Experimental results

According to lab measurements, RbI (Fm-3m, NaCl structure, from elastic constants, elastic) has a Debye temperature of 100.8 K. In the laboratory, Sn (Fd-3m, gray, Debye fit to heat capacity where Cv is about half the Dulong-Petit value, calorimetric) shows a Debye temperature of 260 K. In the laboratory, GaP shows a Debye temperature of 456 K. In the laboratory, AlAs shows a Debye temperature of 417 K. In the laboratory, VC0.83 (Fm-3m, B1 (NaCl type), calorimetric) shows a Debye temperature of 466 K. According to lab measurements, RbMnF3 (elastic, 300 K) has a Debye temperature of 375 K. In the laboratory, Pd (effective value at T near half the Debye temperature, calorimetric) shows a Debye temperature of 275 K. In the laboratory, KBr (calorimetric) shows a Debye temperature of 184 K. According to lab measurements, Cu (approximate value) has a Debye temperature of 315 K. In the laboratory, Ti shows a Debye temperature of 400 K. In the laboratory, Ca (fit of Debye model to heat capacity, calorimetric) shows a Debye temperature of 226 K. According to lab measurements, Sb has a Debye temperature of 201 K. According to lab measurements, Fe (Im-3m, bcc, elastic, 298 K) has a Debye temperature of 473 K. In the laboratory, La (hexagonal) shows a Debye temperature of 140 K. According to lab measurements, SmS (Fm-3m, NaCl type, from lattice specific heat after subtracting calculated 4f Schottky part, calorimetric, 100 K) has a Debye temperature of 269 K. In the laboratory, U (powder, β, tetragonal) shows a Debye temperature of 270 K. According to lab measurements, Na (Bloch-Grüneisen characteristic temperature from resistivity fit, resistivity) has a Debye temperature of 202 K. According to lab measurements, Ag2Te (β, cubic) has a Debye temperature of 120 K. In the laboratory, Tl (P63/mmc, α, hcp) shows a Debye temperature of 89 K. According to lab measurements, Hf2Rh (Ti2Ni type, annealed 2 h at 1300 °C, calorimetric) has a Debye temperature of 178 K. In the laboratory, SrCl2 (Fm-3m, fluorite, from low-temperature specific heat, calorimetric) shows a Debye temperature of 224 K. In the laboratory, B shows a Debye temperature of 1370 K. According to lab measurements, Tl (α, calorimetric, 1 to 20 K) has a Debye temperature of 89 K. In the laboratory, Mg (hexagonal, mean characteristic temperature) shows a Debye temperature of 333 K. According to lab measurements, Cs (from data between half the Debye temperature and the Debye temperature, calorimetric) has a Debye temperature of 46 K. In the laboratory, Dy (P63/mmc, hcp, calorimetric) shows a Debye temperature of 158 K. In the laboratory, Mg shows a Debye temperature of 386 K. According to lab measurements, Nb (Im-3m, bcc) has a Debye temperature of 284 K. According to lab measurements, Sn (I41/amd, β, from Mössbauer recoilless fraction) has a Debye temperature of 140 K. According to lab measurements, K has a Debye temperature of 95 K. According to lab measurements, NbNi2Sn (Heusler) has a Debye temperature of 208 K. In the laboratory, Co (calorimetric) shows a Debye temperature of 383 K.